For Ir₃La₇, the forbidden gap is zero. For dilanthanum triselenide, E_g = 2.3 eV.